Reported measurements

compound	work function (experimental) [eV]
Cs (approximate)	2.1
W	4.4
Sb (rhombohedral)	4.55
Mo ((111) face, bcc, mean of 3 values)	4.32